Laboratory data

Ni (298 K) was studied experimentally, and its stacking-fault energy equals 0.128 J/m².